Mo (bcc, 293 K) was studied experimentally, and its resistivity equals 5.4 μΩ cm.

Ag (fcc, 273 K) was studied experimentally, and its resistivity equals 1.465 μΩ cm.

Cu0.581Ni0.419 (constantan, 40 wt% Ni, 273 K) was studied experimentally, and its resistivity equals 49 μΩ cm.

As measured, YBa2Cu4O8 (ab-plane, normal state, in the basal plane, 300 K) is found to have a resistivity of 75 μΩ cm.

As measured, Ag (300 K) is found to have a resistivity of 1.8 μΩ cm.

As measured, Al (bulk value) is found to have a resistivity of 2.8 μΩ cm.

As measured, Ni is found to have a resistivity of 6.24 μΩ cm.

As measured, Al (polycrystal, hard-drawn wire, 293 K) is found to have a resistivity of 2.83 μΩ cm.

As measured, W0.97Re0.03 (3 wt% Re, undoped, 1773 K) is found to have a resistivity of 53.6 μΩ cm.

Sn (195 K) was studied experimentally, and its resistivity equals 8.8 μΩ cm.

As measured, Au0.96Cd0.04 (disordered solid solution) is found to have a resistivity of 4.33 μΩ cm.

As measured, Cu (fcc, rounded to one significant figure, 298 K) is found to have a resistivity of 2 μΩ cm.